Reported measurements

| formula | ferroelectric Curie temperature [°C], lab-measured |
|---|---|
| BaTiO3 (ceramic, 0.05 wt% Ho additive) | 128 |
| BaCe0.10Ti0.90O3 (ceramic) | 83 |
| BaTiO3 (ceramic, dry-process powder, sintered at 1350 C) | 124 |
| BaTiO3 (ceramic, at 1 kHz, diffuse peak, sub-micron grains) | 125 |
| BaTiO3 (perovskite, approximate, tetragonal to cubic, coarse-grained) | 120 |
| BaTiO3 (cubic to tetragonal transition) | 123 |
| Bi0.7035Ba0.33Fe0.6499Ga0.0201Ti0.33O3 | 454 |
| NaBa5TiNb9O30 | 414 |
| Bi4Ti3O12 (layered perovskite) | 675 |
| PbTiO3 (P4mm, tetragonal perovskite, first-order transition to cubic) | 493 |
| Pb2ScTaO6 (perovskite) | 26 |
| Sr0.67Ba0.33Nb2O6 | 67 |